Experimental results

| compound | melting point [°C], experimental |
|---|---|
| TlFeS2 (raguinite) | 659 |
| TiS3 (incongruent (peritectic)) | 632 |
| Ca2P2O7 | 1358 |
| K2S6 | 189 |
| Ca3MgSi2O8 | 1575 |
| MgWO4 | 1360 |
| Al2TiO5 (pseudobrookite type) | 1860 |
| Fe (δ, bcc) | 1540 |